GeF2 (orthorhombic) | measured | melting point 110 °C
S6(NH)2 (1,3-diimide isomer) | measured | melting point 130 °C
Zn3V2O8 (congruent) | measured | melting point 890 °C
MgCr2O4 | measured | melting point 2330 °C
LiCl | measured | melting point 602 °C
Cs2TaCl5 | measured | melting point 710 °C
KH2PO4 | measured | melting point 252 °C
UO2(NO3)2(H2O)6 | measured | melting point 62.1 °C